[measured] Ni (moderate temperatures, up to 400 F): heat capacity = 27 J/(mol K)
[measured] BAs (F-43m, zincblende, 300 K): heat capacity = 31.4 J/(mol K)